CaFe2O4 (self-diffusion, for Fe, 1163 to 1413 K) by measurement -> diffusion prefactor D0 3.2 cm²/s